According to lab measurements, CePt2 has a Néel temperature of 1.6 K.
In the laboratory, KCuF3 (P4/mbm, tetragonal P4/mbm polymorph) shows a Néel temperature of 22 K.
According to lab measurements, CaFe2As2 (ThCr2Si2 type, first-order spin-density-wave transition combined with structural transition) has a Néel temperature of 168 K.
According to lab measurements, BaNi2(PO4)2 has a Néel temperature of 24.5 K.
According to lab measurements, CsMnBr3 (P63/mmc, CsNiCl3 type) has a Néel temperature of 8.3 K.
According to lab measurements, Er0.7Pr0.3 (polycrystal) has a Néel temperature of 38.7 K.
In the laboratory, Nd0.5Sr0.5MnO3 (CE-type charge-ordered, first-order transition from ferromagnetic phase) shows a Néel temperature of 160 K.
In the laboratory, FeTe (B10, Te-deficient, about FeTe0.8 to FeTe0.9) shows a Néel temperature of 63 K.